Measured properties

- Rh (298 K): resistivity (measured) 4.53 μΩ cm
- Cu0.71Zn0.29 (polycrystal, annealed brass, nominal 70 Cu 30 Zn, 90 K): resistivity (measured) 4.2 μΩ cm
- Ca24Al28O64 (2.3e+21 carriers per cm³, C12A7 electride, electrons in cages): resistivity (measured) 666.7 μΩ cm
- Gd (polycrystal, hcp, temperature-independent part subtracted, 273 K): resistivity (measured) 140 μΩ cm
- U3Si (I4/mcm, D0c type): resistivity (measured) 55 μΩ cm
- Fe (conductivity, commercial purity ingot, 300 K): resistivity (measured) 9.35 μΩ cm
- Ir (fcc, 293 K): resistivity (measured) 5.32 μΩ cm
- TiSi2 (Fddd, C54): resistivity (measured) 18 μΩ cm
- TiN (Fm-3m, film, sodium chloride structure, 3000 A highly oriented sputtered film on (100) MgO): resistivity (measured) 22.17 μΩ cm
- La0.7Sr0.3MnO3 (film, approximate, epitaxial on LaAlO3 (001), 300 K): resistivity (measured) 1000 μΩ cm
- MgZn5 (polycrystal, electrical conductivity, deformed sample, 193 K): resistivity (measured) 15.152 μΩ cm
- Au (conductivity, 293 K): resistivity (measured) 2.27 μΩ cm
- Pd (273 K): resistivity (measured) 9.83 μΩ cm
- Ir (293 K): resistivity (measured) 5.25 μΩ cm
- Nb (bcc, 293 K): resistivity (measured) 14.9 μΩ cm
- C (film, graphite, conductivity; from 50 um polyimide film heat-treated at 3000 C, less well graphitised, in the basal plane): resistivity (measured) 64.516 μΩ cm
- Cu (conductivity, 293 K): resistivity (measured) 1.68 μΩ cm
- Sb (ideal, residual resistivity subtracted, 150 K): resistivity (measured) 17.9 μΩ cm
- Be: resistivity (measured) 3.8 μΩ cm
- Np (α, 310 K): resistivity (measured) 116.4 μΩ cm
- Pd (Fm-3m, fcc, ideal resistivity, impurity part subtracted, 273.15 K): resistivity (measured) 9.77 μΩ cm
- TiAl3 (fused sample): resistivity (measured) 16.5 μΩ cm
- W0.75Re0.25 (25 wt% Re, 293 K): resistivity (measured) 27.9 μΩ cm
- Nd (298 K): resistivity (measured) 64.3 μΩ cm
- Cu (1326 K): resistivity (measured) 9.9 μΩ cm
- W (pure, annealed, 293 K): resistivity (measured) 5.5 μΩ cm
- Ga (orthorhombic): resistivity (measured) 14.8 μΩ cm
- YBa2Cu3O7 (in the basal plane, 100 K): resistivity (measured) 35 μΩ cm
- Ag (423 K): resistivity (measured) 2.39 μΩ cm
- Cu0.9378Pd0.0622 (273 K): resistivity (measured) 6.89 μΩ cm
- YB4 (ceramic, sintered, corrected for 22-30% porosity, 298 K): resistivity (measured) 34.85 μΩ cm
- VC0.87 (cubic, 298 K): resistivity (measured) 78 μΩ cm